Experimental results

compound, source, heat capacity [J/(mol K)]
Ag (average specific heat), lab-measured, 25.9
Na2S2O3 (298 K), lab-measured, 146
"C (graphite, 298 K)", lab-measured, 8.49
"Ag3Al (mean over 17-100 C, 290 to 373 K)", lab-measured, 100
Na2B4O7(H2O)10 (298 K), lab-measured, 614.5
Na2O (298 K), lab-measured, 68.89
"V (at least 99.5% V, 296.5 K)", lab-measured, 24.7
MnO2 (298 K), lab-measured, 54.1
Mg (298.15 K), lab-measured, 24.869
MgO (298 K), lab-measured, 37.82
"Na3AlF6 (cryolite, 298 K)", lab-measured, 215.9
Sm (293 K), lab-measured, 29.5
MgSO4(H2O)7 (solid), lab-measured, 373
La (298 K), lab-measured, 27.11
"Fe (mean over 0-100 C, 273 to 373 K)", lab-measured, 25.4
TbCl3(H2O)6 (298.15 K), lab-measured, 354.4